Q: What density has been measured for ZrB2 (hexagonal, theoretical (X-ray) density)?
A: 6.1 g/cm³.

Task: give the experimental result for Sr (fcc, 293 K).
Answer: density 2.6 g/cm³

Task: give the experimental result for ZnGa2Te4 (I-4).
Answer: density 5.5 g/cm³

Q: What density has been measured for Fe (α, bcc, 298 K)?
A: 7.9 g/cm³.

Task: give the experimental result for Cs2HgSn3S8 (orthorhombic).
Answer: density 4.2 g/cm³

Q: What density has been measured for NiAs2 (Pnnm, marcasite, from X-ray cell)?
A: 7.1 g/cm³.

Q: What density has been measured for RhBe3.4?
A: 5.3 g/cm³.

Task: give the experimental result for As2O3 (amorphous).
Answer: density 3.7 g/cm³

Task: give the experimental result for Cu2ZnGeTe4 (I-42m, stannite, 300 K).
Answer: density 6.1 g/cm³

Task: give the experimental result for NaSm3SiS7 (hexagonal).
Answer: density 4.9 g/cm³

Q: What density has been measured for SiO2 (β-quartz, high-temperature phase)?
A: 2.5 g/cm³.

Task: give the experimental result for HgInSe2 (experimental density).
Answer: density 7 g/cm³

Q: What density has been measured for Cr (I-43m, γ, α-Mn type, 293 K)?
A: 7.5 g/cm³.

Q: What density has been measured for W (extrapolated to 0 K, 0 K)?
A: 19 g/cm³.

Task: give the experimental result for Mn3O4 (hausmannite).
Answer: density 4.7 g/cm³

Q: What density has been measured for Na6(B4O5(OH)4)3(H2O)8 (tincalconite)?
A: 1.9 g/cm³.